Reported measurements

compound & method & monoclinic angle β [°] \\
\hline
NaCa2Mg5AlSi7O22F2 (fluor-edenite, 298 K) & experiment & 104.83 \\
Mg7SiB2N8 (monoclinic) & experiment & 100.98 \\
NaAl(PO4)F (lacroixite) & experiment & 115.47 \\
BaAlF5 (β) & experiment & 92.4 \\
CsB5H8O12 (P21/c setting) & experiment & 94.61 \\
Rb2NpF7 (K2NbF7 type) & experiment & 90 \\
K2Al4(Si3Al)2O20(OH)4 (muscovite 2M1) & experiment & 95.18 \\
Mn2(VO)(PO4)2(H2O) & experiment & 100.95 \\
(Y4.22Nd3.78)(H2O)25(UO2)16O8(OH)8(CO3)16(H2O)14 (bijvoetite-(Y)) & experiment & 90 \\
Ca2FeMn4Zn2Si2O10(OH)8 (franklinfurnaceite) & experiment & 97.05 \\
Cs2SnS14 (monoclinic) & experiment & 99.39 \\
NaFeS2(H2O)2 (erdite) & experiment & 92.17 \\
CsH2PO4 (monoclinic, 298 K) & experiment & 107.64 \\
CuMnO2 (crednerite) & experiment & 104.6 \\
CoRh2Se4 (Cr3S4 type, 298 K) & experiment & 92.15 \\
LiAl(SiO3)2 (spodumene) & experiment & 110.3 \\
AgNaMn2Fe(PO4)3 (alluaudite type) & experiment & 114.54 \\
BaMnFeF7 (BaMnFeF7 type) & experiment & 94.67 \\
Pb3Fe2Te2O12 (monoclinic) & experiment & 111.34 \\
Na3Nd(BO3)2 (monoclinic) & experiment & 122.27 \\